compound, source, refractive index
"Tl3AsSe3 (at 2000 nm, wavelength approximate, along c)", measured, 3.227
"Li3Rb(OH)4 (at 589 nm, orthorhombic crystals, greatest principal value)", measured, 1.547
"Na6Mg(SO4)4 (at 589 nm, vanthoffite, single listed value)", measured, 1.488
"Pb2SO5 (C2/m, at 589 nm, lanarkite, middle principal value)", measured, 2.007
Bi4Ge3O12 (scintillator), measured, 2.15
"LiNbO3 (at 589 nm, rhombohedral, along c)", measured, 2.2116
"K2H2P2O6(H2O)2 (at 589 nm, monoclinic, least principal value)", measured, 1.4893
ZnSe (film), measured, 2.4
"BaB2O4 (β, in the basal plane)", measured, 1.6749
Al2O3 (sapphire), measured, 1.76
"CuGaSe2 (at 800 nm, in the basal plane)", measured, 2.9365
"CaB3O3(OH)5(H2O)4 (P21/m, at 589 nm, inyoite, least principal value)", measured, 1.493
Tl3AsS4 (at 633 nm), measured, 2.825
BaF2 (at 4000 nm), measured, 1.458
"(CaO)3Al2O3CaSO4(H2O)12 (at 589 nm, pseudo-hexagonal, in the basal plane)", measured, 1.504
"Al2O3 (at 404.66 nm, along c, 297 K)", measured, 1.7772